Measured properties

formula, source, melting point [°C]
"Cu (polycrystal, oxygen-free high conductivity)", measured, 1083
"Ni (commercial purity, 99.5% Ni)", measured, 1453
CuInGeSe4 (incongruent), measured, 712
B, measured, 2079
MoAl, measured, 1699
AgNO3, measured, 209.7
K2PO3F, measured, 880
"Ce(BrO3)3(H2O)9 (hexagonal, hydrate, decomposes above melting point)", measured, 49
Li2GeO3, measured, 1237
HfO2, measured, 2777
ZnCl2, measured, 314
KHSO4, measured, 212